Values from experiment

| composition | refractive index, lab-measured |
|---|---|
| KCl (at 627 nm, sylvite, 291 K) | 1.4884 |
| SrLaAlO4 (at 589 nm, middle principal value) | 1.9663 |
| Na2SiO3(H2O)8 (at 589 nm, middle principal value) | 1.463 |
| CaSi2B2O8 (at 589 nm, danburite, middle principal value) | 1.63 |
| PbTe (wavelength 3.9-20 um) | 5.1 |
| Be3Al2Si6O18 (P6/mcc, at 589 nm, beryl, natural emerald, Chivor, Colombia, median, along c) | 1.571 |
| SiO2 (at 588.997 nm, quartz, absolute index (relative to vacuum), along c, 296 K) | 1.5537 |
| Li2BeSiO4 (at 589 nm, liberite, middle principal value) | 1.633 |